Researchers measured CaCO3 ((1010) face, low temperature) and found that its surface energy is 0.23 J/m².
When LiF (Fm-3m, (100) face, NaCl structure) is measured, the surface energy is 0.34 J/m².
When SrF2 (Fm-3m, fluorite) is measured, the surface energy is 0.356 J/m².
When MgO (approximate mean effective surface energy to initiate cleavage, pre-cracked and tested at -196 C, 77 K) is measured, the surface energy is 1.2 J/m².
When LiF (78 K) is measured, the surface energy is 0.34 J/m².
When MgO (effective cleavage initiation energy, approximate mean, precracked and tested at 77 K, 77 K) is measured, the surface energy is 1.2 J/m².
Researchers measured Si ((111) face, 77 K) and found that its surface energy is 1.24 J/m².
When Si ((111) face, low temperature) is measured, the surface energy is 1.24 J/m².